Values from experiment

SbSBr (E parallel to c, at absorption coefficient 500 cm-1, optical absorption, along c, 292 K) | measured | optical gap 2.28 eV
AlN (P63mc, wurtzite, optical absorption, 298 K) | measured | optical gap 6.2 eV
CuSbSe2 (orthorhombic, solvothermally grown) | measured | optical gap 1.05 eV
CdS (F-43m, zinc blende) | measured | optical gap 2.4 eV
ZnO (film, direct, codoped with 2% Co and 1% In, Tauc plot) | measured | optical gap 3.12 eV
Ag2In2GeS6 (100 K) | measured | optical gap 2.04 eV
TiO2 (amorphous, film, sol-gel film, Tauc plot) | measured | optical gap 3.88 eV
OsS2 (direct, 300 K) | measured | optical gap 2.0 eV
GaN (P63mc, film, wurtzite, excitonic absorption edge, about 0.3% compressive strain, transmittance, 20 K) | measured | optical gap 3.49 eV
ZnO (P63mc, film, wurtzite, doped with 0.88 at.% V, sputtered at 275 C, transmittance and reflectance) | measured | optical gap 3.47 eV
Ag3SbS3 (film, absorption edge) | measured | optical gap 2.06 eV
P (red, optical, 300 K) | measured | optical gap 1.5 eV
HgIn2Te4 (defect chalcopyrite, optical) | measured | optical gap 0.86 eV
Ga2O3 (R-3c, α, corundum, indirect fit, transmission) | measured | optical gap 5.1 eV
BaF2 (approximate one-photon absorption edge) | measured | optical gap 9.0 eV
NaNbO3 (ceramic, perovskite) | measured | optical gap 3.34 eV
CdO (film, 1 M% Ag-doped, SILAR-grown) | measured | optical gap 2.34 eV
ZnSnAs2 (film, direct, epitaxial layers, absorption, 300 K) | measured | optical gap 0.63 eV
AlSb (F-43m, zincblende, 300 K) | measured | optical gap 1.49 eV
ZnO (film, pyrolyzed at 500 C, annealed at 600 C, Tauc plot) | measured | optical gap 3.28 eV
As2SeTe2 (amorphous, glass; edge at 15% transmission, 0.178 cm thick (absorption about 8 cm-1), optical transmission, 298 K) | measured | optical gap 0.83 eV
CdSe (P63mc, wurtzite, fundamental absorption edge, 298 K) | measured | optical gap 1.72 eV
MgO (band gap or two-photon absorption threshold) | measured | optical gap 7.3 eV
SiC (P63mc, 4H, exciton energy gap, indirect, 2 to 8 K) | measured | optical gap 3.27 eV
BiSCl (E parallel to c, along c) | measured | optical gap 1.89 eV
ZnO (film, degenerately Al-doped (2 wt% Al2O3 target), sputtered at 2.19 W/cm2, -72 V bias, Tauc plot from transmittance) | measured | optical gap 3.57 eV
ZnO (P63mc, wurtzite, direct) | measured | optical gap 3.3 eV
Mg0.62Zn0.38O (film, cubic, MgO type, at edge of mixed-phase region, UV-visible transmission) | measured | optical gap 5.3 eV
Gd3Al5O12 (Ia-3d, garnet, UV/vis absorption) | measured | optical gap 5.87 eV
SnO2 (P42/mnm, film, rutile, direct, doped with 2 wt% Sb, partly amorphous, reflectance Tauc plot) | measured | optical gap 3.58 eV
Zn0.78Co0.22O (P63mc, film, wurtzite, direct, transmittance spectrum fit) | measured | optical gap 3.01 eV
Nb3O7Cl (optical absorption, along c) | measured | optical gap 3.46 eV